Laboratory data

When CoFe2O4 (K1, 298 K) is measured, the magnetic anisotropy constant is 0.382 MJ/m³.

Researchers measured CoFe2O4 (298 K) and found that its magnetic anisotropy constant is 0.27 MJ/m³.

Researchers measured Y2Fe14B (300 K) and found that its magnetic anisotropy constant is 1.1 MJ/m³.

Researchers measured PbFe12O19 (K1, 298 K) and found that its magnetic anisotropy constant is 0.22 MJ/m³.

Researchers measured Co0.2Ni0.8 (K1, 293 K) and found that its magnetic anisotropy constant is -0.0004 MJ/m³.

Researchers measured Co (298 K) and found that its magnetic anisotropy constant is 0.43 MJ/m³.

When GdCo4B (K1, 4.2 K) is measured, the magnetic anisotropy constant is 0.43 MJ/m³.

When Mn0.99Co0.01Fe2O4 (Fd-3m, spinel, K1, 290 K) is measured, the magnetic anisotropy constant is -0.00312 MJ/m³.

Researchers measured SrFe12O19 and found that its magnetic anisotropy constant is 0.36 MJ/m³.

Researchers measured La0.19Lu0.84Y0.99Pb0.01Ca0.97Ge0.97Fe4.02Pt0.01O12 (film, garnet, uniaxial Ku, mainly stress-induced, as-grown epitaxial film on Gd3Ga5O12, 298 K) and found that its magnetic anisotropy constant is 0.0004664 MJ/m³.

Researchers measured MnAl (P4/mmm, film, L1_0, uniaxial anisotropy Ku) and found that its magnetic anisotropy constant is 1 MJ/m³.

When Pr2Fe14B (effective K1, 298 K) is measured, the magnetic anisotropy constant is 5 MJ/m³.

When Co0.030Ni0.970 (K1; composition converted from mass %, 293 K) is measured, the magnetic anisotropy constant is -0.001 MJ/m³.

When Fe0.15Co0.25Ni0.6 (K1; composition in %, 473 K) is measured, the magnetic anisotropy constant is -0.001 MJ/m³.

When Li0.55Fe2.45O4 (ordered, 298 K) is measured, the magnetic anisotropy constant is -0.0083 MJ/m³.

When Fe0.35Ni0.65 (fcc, K1; nominal composition, 763 K) is measured, the magnetic anisotropy constant is 0.00048 MJ/m³.

When Fe3O4 (K1, approximate) is measured, the magnetic anisotropy constant is -0.013 MJ/m³.

Researchers measured Fe0.5Co0.5 (K1; composition in %, 293 K) and found that its magnetic anisotropy constant is -0.0068 MJ/m³.

Researchers measured Fe3Al (Fe3Al-type ordered, K1, annealed, ordered, 298 K) and found that its magnetic anisotropy constant is -0.008 MJ/m³.

Researchers measured MgFe2O4 (Fd-3m, spinel) and found that its magnetic anisotropy constant is -0.004 MJ/m³.

Researchers measured Fe3Al (quenched, disordered, 13.9 wt% Al) and found that its magnetic anisotropy constant is 0.004 MJ/m³.

Researchers measured Ni (Im-3m, film, bcc, grown on GaAs(100), thickness up to 3.5 nm) and found that its magnetic anisotropy constant is 0.04 MJ/m³.

When Fe0.35Ni0.20Pt0.45 (P4/mmm, film, L1_0, 298 K) is measured, the magnetic anisotropy constant is 1.8 MJ/m³.

Researchers measured Ni46.5Mn24.7Ga24.7Fe3.2Cu0.9 (polycrystal, martensite, effective anisotropy of textured polycrystal, below single-crystal value, 10 K) and found that its magnetic anisotropy constant is 0.23 MJ/m³.

When Mn3Ge (I4/mmm, film, D0_22, sputtered film on Cr (001), 300 K) is measured, the magnetic anisotropy constant is 1.18 MJ/m³.

When La2Fe14B (P42/mnm, 298 K) is measured, the magnetic anisotropy constant is 1.2 MJ/m³.

When BaZn1.5Fe16.5O27 (W-type hexaferrite, uniaxial constant K1' of hexagonal crystal, 298 K) is measured, the magnetic anisotropy constant is 0.21 MJ/m³.

Researchers measured Fe0.1Co0.1Ni0.8 (K1, 473 K) and found that its magnetic anisotropy constant is -0.0002 MJ/m³.

Researchers measured YCo5 (P6/mmm, CaCu5 type, uniaxial K1, easy axis c, 4.2 K) and found that its magnetic anisotropy constant is 7.38 MJ/m³.

Researchers measured Y3Fe5O12 (Ia-3d, garnet, 80 K) and found that its magnetic anisotropy constant is -0.0022 MJ/m³.

When La2Co14B (effective K1, 4.2 K) is measured, the magnetic anisotropy constant is -1.4 MJ/m³.

When BaZn1.5Fe16.5O27 (W-type hexaferrite, 300 K) is measured, the magnetic anisotropy constant is 0.21 MJ/m³.